Reported measurements

H2O (ice Ih, polarised parallel to c, in the basal plane, 257 K) | experimental | transverse speed of sound 1.81 km/s
CsBr (along [100], 293 K) | experimental | transverse speed of sound 1.3 km/s
Sr(NO3)2 (cubic, along [111], 298 K) | experimental | transverse speed of sound 2.12 km/s
Al (cubic, 0 K) | experimental | transverse speed of sound 3.274 km/s
As2Te3 | experimental | transverse speed of sound 1 km/s
SiO2 (α-quartz, BT-cut plate, pure shear thickness mode, piezoelectrically stiffened, along normal of BT cut (rotated Y, -49.20 deg)) | experimental | transverse speed of sound 5.073 km/s
Mg1.86Fe0.14SiO4 (olivine, displacement along [1-10], along [110]) | experimental | transverse speed of sound 5.203 km/s
Se (amorphous, 290 K) | experimental | transverse speed of sound 0.96 km/s